Experimental results

FeCr2O4 (chromite, 298 K) by measurement -> standard entropy 147 J/(mol K)